Reported measurements

Experiment gives La0.7Ba0.3MnO3 a Curie temperature of 343 K.
Experiments find that Ge0.92Mn0.08Te (polycrystal, 1.5e+21 carriers per cm³, rhombohedrally distorted NaCl) has a Curie temperature of 20 K.
Experiment gives Nd6Mn23 a Curie temperature of 437 K.
Experiment gives Fe2MnAl (Fm-3m, polycrystal, L2_1, approximate) a Curie temperature of 300 K.
Experiment gives Tm3Fe5O12 (Ia-3d, garnet, ferrimagnetic Neel temperature) a Curie temperature of 549 K.
Experiment gives Sc0.76In0.24 (approximate maximum within narrow ferromagnetic composition range) a Curie temperature of 7 K.
Experiments find that CrTe (P63/mmc, NiAs type) has a Curie temperature of 334 K.
Experiments find that CoFe2O4 (quenched) has a Curie temperature of 792 K.
Experiments find that FeRh (Pm-3m, ferromagnetic phase stable above 328 K) has a Curie temperature of 668 K.
Experiment gives MnBi (distorted NiAs type, high-temperature phase, quenched high-temperature phase) a Curie temperature of 453 K.
Experiments find that Ni0.949Cr0.051 has a Curie temperature of 390 K.
Experiments find that YCu3Fe4O12 (perovskite, ferrimagnetic, with charge disproportionation) has a Curie temperature of 250 K.
Experiments find that SrRuO3 (distorted perovskite) has a Curie temperature of 160 K.
Experiments find that FeGe (P213, B20, first-order transition to helical spin order) has a Curie temperature of 278 K.
Experiment gives ErFe1.2Mn0.8H4.53 a Curie temperature of 20 K.
Experiments find that LaFe11Co0.8Si1.2 (melt-spun) has a Curie temperature of 290 K.